Measured properties

Experiment gives Pb9Sb8S21 (semseyite) a unit cell of a = 13.603 Å.
Experiments find that CaSn(BO3)2 (R-3, nordenskioldine, dolomite type) has a unit cell of a = 4.857 Å, c = 16.066 Å.
Experiment gives Mg2Al4Si5O18 (α-cordierite (indialite), hexagonal) a unit cell of a = 9.769 Å, c = 9.337 Å.
Experiment gives CrCl3 (monoclinic, A2/m setting) a unit cell of a = 6.123 Å, b = 10.311 Å, c = 5.956 Å.
Experiment gives EuCl2 (PbCl2 type) a unit cell of a = 8.958 Å, b = 7.534 Å, c = 4.504 Å.
Experiment gives Mo6Se7I a unit cell of a = 9.8 Å, c = 10.88 Å.
Experiment gives Zn2Sn0.5Ti0.5O4 (Fd-3m, spinel) a unit cell of a = 8.567 Å.
Experiments find that LaAlO3 (Pm-3m, cubic perovskite, 850 K) has a unit cell of a = 3.811 Å.
Experiment gives U3Si2 (P4/mbm, tetragonal) a unit cell of a = 7.315 Å, c = 3.893 Å.
Experiment gives Np (tetragonal) a unit cell of a = 4.9 Å.
Experiment gives V3Cs3P12O36 (Pa-3) a unit cell of a = 14.543 Å.
Experiment gives Y0.6Si9.2Al2.8O1.1N14.9 (P31c, α'-sialon (α-Si3N4 type)) a unit cell of a = 7.83 Å, c = 5.71 Å.
Experiment gives GeSe0.775Te0.225 (cubic, 785 K) a unit cell of a = 5.794 Å.
Experiment gives PbSiO3 (alamosite) a unit cell of a = 12.27 Å, b = 7.03 Å, c = 11.28 Å.
Experiments find that NaBr (Fm-3m, rock salt) has a unit cell of a = 5.95 Å.
Experiment gives Cs2S2O6 (K1_2) a unit cell of a = 6.34 Å, c = 11.56 Å.